Experimental results

In the laboratory, Li2SO4(H2O) (P21, at 589 nm, monoclinic, least principal value) shows a refractive index of 1.5. In the laboratory, MgF2 (at 1083 nm, along c, 292.65 K) shows a refractive index of 1.4. In the laboratory, KAlSi3O8 (at 589 nm, microcline (triclinic, ordered), least principal value) shows a refractive index of 1.5. In the laboratory, Si (at 2600 nm) shows a refractive index of 3.4. In the laboratory, TiO2 (amorphous, film, at 550 nm) shows a refractive index of 1.9. According to lab measurements, W (at 729 nm) has a refractive index of 3.8. In the laboratory, LiAlSi4O10 (at 589 nm, petalite, natural crystal, least principal value) shows a refractive index of 1.5. In the laboratory, Sr2B11O16(OH)5(H2O) (Cc, at 589 nm, veatchite, greatest principal value) shows a refractive index of 1.6. According to lab measurements, NaAlSi3O8 (at 589 nm, albite, single listed index) has a refractive index of 1.5. In the laboratory, Y3Ga5O12 (at 589 nm) shows a refractive index of 1.9. In the laboratory, KClO4 (at 656 nm, orthorhombic, least principal value) shows a refractive index of 1.5. According to lab measurements, PbMoO4 (at 589 nm, wulfenite, in the basal plane) has a refractive index of 2.4.